Experimental results

Experiment gives CaO (Fm-3m, rock salt, Hill average of single-crystal constants, 273 K) a shear modulus of 74 GPa.

Experiments find that ThO2 (ceramic, typical, dense ceramic) has a shear modulus of 95 GPa.

Experiment gives ZrC (Fm-3m, B1, 300 K) a shear modulus of 178 GPa.

Experiment gives SrO a shear modulus of 58.7 GPa.

Experiment gives Al (typical commercial-purity value) a shear modulus of 26 GPa.

Experiments find that ZrO2 (1373 K) has a shear modulus of 66 GPa.

Experiments find that Ca3AlSb3 has a shear modulus of 24.6 GPa.

Experiment gives CsBr (polycrystal, Hill average computed from single-crystal elastic constants, 260 K) a shear modulus of 9 GPa.

Experiment gives W (polycrystal, 298 K) a shear modulus of 148.47 GPa.

Experiment gives MnO (400 K) a shear modulus of 66.7 GPa.

Experiment gives Pd a shear modulus of 43.6 GPa.

Experiment gives NbC0.97 (ceramic, hot-pressed, corrected to zero porosity, 298 K) a shear modulus of 184 GPa.

Experiment gives Zr2.86(N0.88O0.12)4 (I-43d, cubic Th3P4 type, derived from reduced modulus and bulk modulus) a shear modulus of 96 GPa.

Experiment gives Al (573 K) a shear modulus of 22.3 GPa.

Experiment gives Pt a shear modulus of 62.7 GPa.

Experiment gives Zn (single-crystal value for the glide system, not polycrystal average) a shear modulus of 40.01 GPa.

Experiment gives Au a shear modulus of 27.5 GPa.

Experiments find that Cd (maximum over directions, in the basal plane) has a shear modulus of 24.61 GPa.

Experiment gives LiBr (Fm-3m, polycrystal, NaCl structure, Voigt-Reuss-Hill average of single-crystal constants, 298 K) a shear modulus of 15.02 GPa.

Experiment gives V5Si3 a shear modulus of 101 GPa.

Experiments find that P (plastic crystal phase) has a shear modulus of 1.8 GPa.

Experiments find that Ca3Al2(SiO4)3 (grossular) has a shear modulus of 107 GPa.

Experiments find that Ni (polycrystal, fcc) has a shear modulus of 85.8 GPa.

Experiment gives Na (bcc, 90 K) a shear modulus of 3.43 GPa.

Experiment gives ZrO2 (polycrystal, monoclinic, 298 K) a shear modulus of 96 GPa.

Experiments find that Ru has a shear modulus of 172 GPa.

Experiment gives MgO (Fm-3m, polycrystal, periclase, polycrystalline average, 298 K) a shear modulus of 132 GPa.

Experiments find that Cu (typical commercial-purity value) has a shear modulus of 45 GPa.

Experiment gives H2O (ice) a shear modulus of 3.6 GPa.

Experiments find that Tl (isotropic aggregate, extrapolated to 0 K, averaged literature data, 0 K) has a shear modulus of 3.63 GPa.

Experiments find that Al (typical value) has a shear modulus of 24 GPa.

Experiment gives Pd (wire, 273 K) a shear modulus of 51.2 GPa.